Measured properties

compound & method & unit cell \\
\hline
ThU3(PO4)4P2O7 (powder) & experiment & a = 12.705 Å, b = 10.334 Å, c = 6.996 Å \\
Cu3Al (β1' ordered martensite, orthorhombic) & experiment & a = 4.49 Å, b = 5.19 Å, c = 38.2 Å \\
SmRh2Sn4 & experiment & a = 18.45 Å, b = 4.421 Å, c = 7.21 Å \\
LaMnO3 (orthorhombic, GdFeO3 type, Pnma setting, 3.3 wt% active oxygen, 293 K) & experiment & a = 5.743 Å, b = 7.695 Å, c = 5.537 Å \\